| composition | bond length [Å], measured |
|---|---|
| V7O13 (P-1, Magnéli phase, triclinic, V1-V2 sites, between chains, metallic phase, for V-V, 298 K) | 2.8 |
| UBe13 (Fm-3c, NaZn13 type, U to Be(II), 24 bonds, for U-Be, 10 K) | 3 |